Experimental results

Fe0.65Ni0.35 (fcc, Invar, at 0 K) was studied experimentally, and its spin-wave stiffness equals 140 meV Å².